Reported measurements

Task: give the experimental result for Au (fcc, intrinsic fault).
Answer: stacking-fault energy 0.032 J/m²

Q: What stacking-fault energy has been measured for Ni74.3Al24.7Ta1 (Pm-3m, L1_2, complex stacking fault (CSF))?
A: 0.25 J/m².

Q: What stacking-fault energy has been measured for CoSi2 ((001) face, a/2[100] fault on (001), approximate, crystal deformed at 673 K)?
A: 0.17 J/m².

Q: What stacking-fault energy has been measured for CoSi2 ((011) face, 1/2[0-11](011) slip, 28 degree dislocation, anisotropic elasticity)?
A: 0.036 J/m².

Task: give the experimental result for Cu0.893Si0.107.
Answer: stacking-fault energy 0.005 J/m²

Q: What stacking-fault energy has been measured for CoCrNi (fcc, approximate value)?
A: 0.018 J/m².

Task: give the experimental result for Si (Fd-3m, diamond).
Answer: stacking-fault energy 0.055 J/m²

Task: give the experimental result for Th (intrinsic fault).
Answer: stacking-fault energy 0.115 J/m²

Task: give the experimental result for Pd0.2Ag0.8 (intrinsic fault, 298 K).
Answer: stacking-fault energy 0.045 J/m²

Q: What stacking-fault energy has been measured for Ge (from dissociation width of dislocations in plastically deformed crystal)?
A: 0.064 J/m².

Task: give the experimental result for Ni (Fm-3m, powder, fcc).
Answer: stacking-fault energy 0.108 J/m²

Task: give the experimental result for CdS (P63mc, (0001) face, wurtzite, basal-plane fault).
Answer: stacking-fault energy 0.01 J/m²